Values from experiment

La0.8Ca0.2Cr0.78Co0.1Fe0.12O3 (powder, orthorhombic perovskite) | experimental | unit cell a = 5.514 Å, b = 7.757 Å, c = 5.478 Å